composition, source, linear thermal expansion coefficient [10⁻⁶/K]
InAs (300 K), measured, 4
"Al2O3 (polycrystal, randomly oriented grains)", measured, 6
"SiO2 (amorphous, fused silica, 80 K)", measured, -0.7
Tl (298 K), measured, 29.9